Experimental results

In the laboratory, Ni4Al(OH)8OOH (double-layer, similar to C19) shows a unit cell of a = 3.05 Å, c = 23.4 Å.
According to lab measurements, Sb2S1.95Se1.05 (powder) has a unit cell of a = 11.4 Å, b = 3.88 Å, c = 11.32 Å.
In the laboratory, Mg2SiO4 (forsterite, 1873 K) shows a unit cell of a = 4.834 Å, b = 10.455 Å, c = 6.115 Å.
According to lab measurements, HfC (Fm-3m, B1 (NaCl), MC_x) has a unit cell of a = 4.636 Å.
According to lab measurements, K(Cr0.5Na0.5)F3 (perovskite) has a unit cell of a = 8.266 Å.
In the laboratory, (NH4)2H3IO6 (R-3, hexagonal cell, 293 K) shows a unit cell of a = 6.928 Å, c = 11.159 Å.
In the laboratory, Na3V2(PO4)2F3 (P42/mnm) shows a unit cell of a = 9.036 Å.
According to lab measurements, Pd3Sn2 (P63/mmc, partially filled NiAs type (B8), alloy with 40 at.% Sn) has a unit cell of c = 5.645 Å.
According to lab measurements, Na6Mg(B6O7(OH)6)4(H2O)10 (rivadavite) has a unit cell of a = 15.87 Å, b = 8.01 Å, c = 22.256 Å.
In the laboratory, EuSi (CrB type) shows a unit cell of a = 4.694 Å, b = 11.14 Å, c = 3.981 Å.
In the laboratory, Th2S3 (stibnite type) shows a unit cell of a = 10.85 Å, b = 10.99 Å, c = 3.96 Å.
In the laboratory, ZrO2 (monoclinic) shows a unit cell of a = 5.14 Å, b = 5.2 Å, c = 5.3 Å.
According to lab measurements, Co2Ge (P63/mmc, NiAs type) has a unit cell of a = 3.917 Å, c = 5.045 Å.
According to lab measurements, Fe3C (cementite) has a unit cell of a = 4.524 Å, b = 5.089 Å, c = 6.743 Å.
According to lab measurements, CuCrS2 (R-3m, rhombohedral) has a unit cell of a = 3.482 Å, c = 18.686 Å.
In the laboratory, RuAsTe (arsenopyrite type, 298 K) shows a unit cell of a = 6.361 Å.
According to lab measurements, Mg6Fe2(CO3)(OH)16(H2O)4 (R-3m, pyroaurite-3R) has a unit cell of a = 3.109 Å, c = 23.412 Å.
According to lab measurements, Cr2GaN (P63/mmc) has a unit cell of a = 2.87 Å, c = 12.7 Å.
In the laboratory, U3O7 (β) shows a unit cell of a = 5.38 Å, c = 5.55 Å.
In the laboratory, Tm2Ni3B6 (298 K) shows a unit cell of a = 7.645 Å, b = 8.625 Å, c = 3.452 Å.
In the laboratory, Tl0.5Pb0.5Sr2Ca2Cu3O9 (P4/mmm, tetragonal, sample with Tc 122 K) shows a unit cell of a = 3.821 Å, c = 15.294 Å.
According to lab measurements, Co3Sn2S2 (rhombohedral, hexagonal setting) has a unit cell of a = 5.368 Å.
In the laboratory, Mo6Se5Br3 shows a unit cell of a = 9.82 Å, c = 10.83 Å.
According to lab measurements, Cu9Al4 (P-43m, γ2 (D8_3), phase in aluminium bronze) has a unit cell of a = 8.69 Å.